Measurements on Ca2.88Na0.99K0.26Al6.81Si11.15O36(H2O)17.40 (levyne) yield a unit cell of a = 13.338 Å, c = 23.004 Å.